Measured properties

ErS (cubic) by measurement -> unit cell a = 5.424 Å